Experimental results

As measured, Mn (Fm-3m, γ, fcc, above 1100 C) is found to have a unit cell of a = 3.86 Å.

K2Cd(CN)4 (cubic) was studied experimentally, and its unit cell equals a = 12.866 Å.

LaTaO4 (powder, orthorhombic high-temperature, A21am axis setting, 573 K) was studied experimentally, and its unit cell equals a = 5.664 Å, b = 14.641 Å, c = 3.946 Å.

CaH2 was studied experimentally, and its unit cell equals a = 5.96 Å, b = 3.6 Å, c = 6.82 Å.